Values from experiment

Measurements on Nd0.025Ba1.95Na0.975Nb5O15 yield a density of 5.43 g/cm³. By experiment, one obtains for U (α, orthorhombic, 298 K) a density of 19.04 g/cm³. Measurements on Na2CO3 (printed as specific gravity) yield a density of 2.53 g/cm³. By experiment, one obtains for Ca2SiO4 (belite, orthorhombic, less dense of two orthorhombic forms) a density of 2.97 g/cm³. Measurements on Gd2Co17 (R-3m, Th2Zn17 type, X-ray density) yield a density of 8.881 g/cm³. Measurements on UB4 (tetragonal, theoretical density) yield a density of 9.38 g/cm³. By experiment, one obtains for VOSO4(H2O)5 (minasragrite) a density of 2.03 g/cm³. By experiment, one obtains for Nb2Be17 a density of 3.2 g/cm³. Measurements on La (β, higher allotrope, not at 20 C) yield a density of 6.186 g/cm³. Measurements on SiO2 (amorphous, film, densified at 600-1000 C) yield a density of 2.2 g/cm³. Measurements on KIO4 (I41/a, tetragonal, H0_4) yield a density of 3.618 g/cm³. Measurements on K2GeF6 (hexagonal) yield a density of 3.32 g/cm³. By experiment, one obtains for NH4Br (cubic, 298 K) a density of 2.43 g/cm³. Measurements on H4Ge4S10 (triclinic, calculated from X-ray cell, 173 K) yield a density of 2.652 g/cm³. By experiment, one obtains for Sn(H2PO4)2 (orthorhombic, 296 K) a density of 3.167 g/cm³. By experiment, one obtains for ZnAl2O4 (Fd-3m, gahnite, spinel, 299 K) a density of 4.6083 g/cm³. By experiment, one obtains for Sr2MnWO6 (cubic, (NH4)3FeF6 type, calculated from lattice constant) a density of 6.59 g/cm³. Measurements on Pt0.68Rh0.32 (composition converted from 20 wt% Rh) yield a density of 18.74 g/cm³. By experiment, one obtains for KHSO4 (mercallite) a density of 2.3 g/cm³. Measurements on Sb2S2O (kermesite) yield a density of 4.5 g/cm³. Measurements on Sr3(PO4)2 (R-3m, trigonal) yield a density of 4.53 g/cm³. Measurements on Sc2O3 (powder, given as specific gravity) yield a density of 3.864 g/cm³. Measurements on Al2O3 (α, listed as specific gravity) yield a density of 3.94 g/cm³. Measurements on Nb4AlC3 (413 MAX phase, theoretical density from lattice parameters) yield a density of 7.06 g/cm³.